Laboratory data

Measurements on UBe13 (polycrystal, 4.2 K) yield a resistivity of 130 μΩ cm.
By experiment, one obtains for Tb (P63/mmc, hcp, 298 K) a resistivity of 115 μΩ cm.
Measurements on Co (α (hcp), 293 K) yield a resistivity of 5.25 μΩ cm.
Measurements on Cu (Fm-3m, fcc, conductivity, annealed standard copper, 293 K) yield a resistivity of 1.72 μΩ cm.
Measurements on W0.97Re0.03 (3 wt% Re, undoped, 2273 K) yield a resistivity of 69.2 μΩ cm.
Measurements on W yield a resistivity of 5.62 μΩ cm.
By experiment, one obtains for Re (2600 K) a resistivity of 110 μΩ cm.
Measurements on Cs (electrical conductivity, 273 K) yield a resistivity of 18.5 μΩ cm.
Measurements on Bi (solid at melting point, 544 K) yield a resistivity of 275 μΩ cm.
By experiment, one obtains for Cd (P63/mmc, hcp, along c, 273 K) a resistivity of 7.73 μΩ cm.
Measurements on Al (electrical conductivity, 293 K) yield a resistivity of 2.82 μΩ cm.
By experiment, one obtains for MoSi2 (along c, 293 K) a resistivity of 12.6 μΩ cm.
By experiment, one obtains for Cu (oxygen-free high-conductivity, annealed, 78 K) a resistivity of 0.26 μΩ cm.
Measurements on Cu (ideally pure, 80 K) yield a resistivity of 0.215 μΩ cm.
Measurements on Rb (300 K) yield a resistivity of 13.32 μΩ cm.
By experiment, one obtains for Rh (conductivity, 87 K) a resistivity of 0.699 μΩ cm.
Measurements on Au0.1880Pd0.8120 (293 K) yield a resistivity of 21.49 μΩ cm.
Measurements on UPt3 (in the basal plane, 300 K) yield a resistivity of 230 μΩ cm.
By experiment, one obtains for TiB2 (crystal length 1.5 cm, 16.5 and 90 deg to growth axis, 298 K) a resistivity of 6.7 μΩ cm.
Measurements on Mo (polycrystal, 500 K) yield a resistivity of 10.6 μΩ cm.
By experiment, one obtains for Cu a resistivity of 1.75 μΩ cm.
Measurements on Ag (bulk) yield a resistivity of 1.57 μΩ cm.
Measurements on Tl (approximate, 273 K) yield a resistivity of 15 μΩ cm.
By experiment, one obtains for Pt (ccp, 273 K) a resistivity of 9.85 μΩ cm.